Laboratory data

BaTiO3 (ceramic, tetragonal, poled ceramic) was studied experimentally, and its piezoelectric coefficient d33 equals 190 pC/N.
As measured, ((Na0.4625Li0.0375K0.5)(Nb0.89Sb0.11)O3)0.97(CaZrO3)0.03 (ceramic, 001-textured, F001 96%) is found to have a piezoelectric coefficient d33 of 625 pC/N.
As measured, BeO (hexagonal, 298 K) is found to have a piezoelectric coefficient d33 of 0.24 pC/N.
PbZr0.6Ti0.4O3 (film, random orientation, film on substrate) was studied experimentally, and its piezoelectric coefficient d33 equals 90 pC/N.
Pb(Mg0.2367Nb0.4733Ti0.29)O3 (ceramic, doped with 2.5% Sm) was studied experimentally, and its piezoelectric coefficient d33 equals 1510 pC/N.
Na0.45K0.025Bi0.475Ba0.05TiO3 (ceramic, perovskite, rhombohedral and tetragonal coexisting, poled, sol-gel ceramic, morphotropic phase boundary, 298 K) was studied experimentally, and its piezoelectric coefficient d33 equals 215 pC/N.
As measured, BaTiO3 (ceramic, perovskite, approximate) is found to have a piezoelectric coefficient d33 of 190 pC/N.
As measured, PbTiO3 (P4mm, ceramic, tetragonal perovskite) is found to have a piezoelectric coefficient d33 of 56 pC/N.
Ba(Ti0.95Zr0.05)O3 (ceramic) was studied experimentally, and its piezoelectric coefficient d33 equals 150 pC/N.
As measured, PbNb2O6 (ceramic, orthorhombic, poled, 88.4% dense, at 120 Hz) is found to have a piezoelectric coefficient d33 of 57 pC/N.
As measured, Ba0.85Ca0.15Ti0.90Zr0.10O3 (ceramic, perovskite, sol-gel powder, 95% dense, 15 um grains) is found to have a piezoelectric coefficient d33 of 637 pC/N.
As measured, Hf0.973Si0.027O2 (film, effective, converse effect) is found to have a piezoelectric coefficient d33 of 17.8 pC/N.